Measured properties

By experiment, one obtains for FeOOH (δ) a Curie temperature of 450 K.
By experiment, one obtains for Ni (from scaling fit to critical-region magnetisation data) a Curie temperature of 626.5 K.
By experiment, one obtains for YCo1.5Ni3.5 (P6/mmm, CaCu5 type) a Curie temperature of 130 K.
By experiment, one obtains for Mn0.9Zn0.1Fe2O4 a Curie temperature of 533 K.
Measurements on Cu2MnAl (ordered β (Heusler)) yield a Curie temperature of 630 K.
Measurements on LaFe11.57Si1.43H1.3 yield a Curie temperature of 291 K.
Measurements on NiSc0.15Fe1.85O4 yield a Curie temperature of 830 K.
Measurements on Sm2Fe17N2.6 (N content approximate) yield a Curie temperature of 749 K.
Measurements on Y2.07Gd0.9Ho0.03Fe5O12 (polycrystal, garnet) yield a Curie temperature of 560 K.
Measurements on Ni50Mn39Sn11 (after 4 week anneal at 1223 K, before lower-temperature anneal) yield a Curie temperature of 140 K.
Measurements on Ni0.6Zn0.4Fe2O4 yield a Curie temperature of 625 K.
Measurements on Ni50.0Mn18.6Ga31.4 (film, approximate, 75 nm epitaxial film on MgO(001), austenite, composition ±1 at.%) yield a Curie temperature of 344 K.